Values from experiment

compound	Schottky barrier for electrons (measured) [eV]
GaAs (amorphous alloy film under Au, as deposited, with Ta0.56Ir0.44)	0.79
Si (lightly doped n-type, with Co)	0.62
SiC (P63mc, (0001) face, 4H, n-type, Si face, with Pt, 300 K)	1.39
GaP (n-type, chemically etched surface, with Au, 300 K)	1.3